Values from experiment

When (Sn0.94Bi0.06Se)1.127VSe2 (film, misfit layer, Sn1-xBixSe sublattice) is measured, the unit cell is a = 6.02 Å.

When Eu1.90Ce0.10CuO4 (I4/mmm, ceramic, T' structure) is measured, the unit cell is a = 3.91 Å, c = 11.87 Å.

When Ag2HgSnSe4 (orthorhombic, small-cell end of homogeneity region, slightly off stoichiometry) is measured, the unit cell is a = 8.48 Å, b = 7.32 Å, c = 7 Å.

Researchers measured CdAu (50.25 at.% Cd, 353 K) and found that its unit cell is a = 3.33 Å.

Researchers measured LuFeB4 (YCrB4 type, 298 K) and found that its unit cell is a = 5.83 Å.

Researchers measured Na (293 K) and found that its unit cell is a = 4.29 Å.

When Nd((UO2)3(PO4)2O(OH))(H2O)6 (françoisite-(Nd)) is measured, the unit cell is a = 9.3 Å, b = 15.61 Å, c = 13.67 Å.

When CuI (film, from (111) peak, spin-coated film on quartz) is measured, the unit cell is a = 6.04 Å.

When HfAl (TlI type) is measured, the unit cell is c = 4.28 Å.

When DyRh1.1Sn3.6 (cubic, approximate composition) is measured, the unit cell is a = 13.75 Å.

Researchers measured Na1.8Be0.9Si1.1O4 (powder) and found that its unit cell is a = 4.92 Å, b = 9.88 Å, c = 13.92 Å.

When TiSi (FeB type) is measured, the unit cell is a = 6.54 Å, b = 3.64 Å, c = 5 Å.